Measured properties

By experiment, one obtains for YBa2Cu3O7 (Ba-O(2), for Ba-O) a bond length of 2.75 Å.

Measurements on Ni2P2O7 (P21/c, α, to bridging oxygen of diphosphate, for P-O, 298 K) yield a bond length of 1.61 Å.

Measurements on Cs3CoCl5 (I4/mcm, for Co-Cl) yield a bond length of 2.252 Å.

Measurements on BaTiO3 (Ba-O1 bond, for Ba-O) yield a bond length of 2.833 Å.